Reported measurements

As measured, Tl2O3 (powder, O/Tl atomic ratio 1.52, activated at 300-400 C) is found to have a density of 10.3 g/cm³.

As measured, Cu6PS5Br (F-43m, 298 K) is found to have a density of 4.68 g/cm³.

As measured, Mg3B7O13Cl (Pca21, β-boracite, calculated from unit cell) is found to have a density of 2.97 g/cm³.

As measured, Ca2Al(AlSi3O10)(OH)2 (prehnite, specific gravity of natural mineral) is found to have a density of 2.9 g/cm³.

As measured, Ba3Co2Fe24O41 (Z-type) is found to have a density of 5.35 g/cm³.

ScPO4(H2O)2 (P21/c, kolbeckite, measured specific gravity) was studied experimentally, and its density equals 2.35 g/cm³.

FeSe (300 K) was studied experimentally, and its density equals 6.7 g/cm³.

As measured, (NH4)2H2P2O7 (α, orthorhombic) is found to have a density of 1.81 g/cm³.

SiC (ceramic, hot-pressed, 99.9% dense) was studied experimentally, and its density equals 3.2 g/cm³.

As measured, Mg10SiBN9 (hexagonal, high-pressure phase, directly measured density) is found to have a density of 2.8 g/cm³.

As measured, SiO2 (P6222, high (β) quartz, high-temperature polymorph) is found to have a density of 2.51 g/cm³.

As measured, Mn3(AsO4)(OH)4 (flinkite, given as specific gravity) is found to have a density of 3.87 g/cm³.

GaP (cubic, 300 K) was studied experimentally, and its density equals 4.138 g/cm³.

As measured, Y2SiO5 (laser host, lightly Yb-doped) is found to have a density of 4.44 g/cm³.

Al8Mg5 (Fd-3m) was studied experimentally, and its density equals 2.23 g/cm³.

As measured, CaS2O3(H2O)6 (P-1, triclinic) is found to have a density of 1.872 g/cm³.